Laboratory data

| formula | density [g/cm³], measured |
|---|---|
| MgCO3 (magnesite, 298 K) | 3.009 |
| MgAl2O4 (Fd-3m, spinel) | 3.55 |
| Ca2Mg11(CO3)9(HCO3)4(OH)4(H2O)6 (sergeevite) | 2.64 |
| PdBiTe (P213, michenerite) | 10 |